| composition | linear thermal expansion coefficient [10⁻⁶/K], experimental |
|---|---|
| SiO2 (amorphous, fused silica, Corning 7940, 278 to 308 K) | 0.52 |
| NaAlSi3O8 (P-1, polycrystal, albite, quasi-isotropic average) | 7 |
| Hg (solid, provisional values, 200 K) | 49 |
| ZrMn(MoO4)3 (Pnma, orthorhombic, mean linear, 363 to 873 K) | -2.8 |
| Si (Fd-3m, diamond) | 2.62 |
| In (average over axes, 293 K) | 32.1 |
| SiC (ceramic, approximate) | 4.7 |
| Co (hcp, mean, mostly over 0-100 C) | 11 |
| Cd (P63/mmc, hcp, in the basal plane, 300 K) | 19.6 |
| Ba0.25Sr0.75GdCoCuO6 (double perovskite, oxygen-deficient (O6-delta), wide-range average, may include chemical expansion, 298 to 1173 K) | 16 |
| Ag (700 K) | 22.3 |
| BPO4 (298 to 1273 K) | 9 |